formula & method & standard entropy [J/(mol K)] \\
\hline
U4O9 (298 K) & experiment & 334.1 \\
KF(H2O)2 (298 K) & experiment & 150.6 \\